Reported measurements

As measured, Ga (298.15 K) is found to have a standard entropy of 9.758 cal/(mol K).

As measured, ZrN (S(298.15 K) - S(0 K), 298.15 K) is found to have a standard entropy of 9.29 cal/(mol K).

As measured, OsF6 (cubic, 298 K) is found to have a standard entropy of 58.8 cal/(mol K).

B2S3 (298 K) was studied experimentally, and its standard entropy equals 22 cal/(mol K).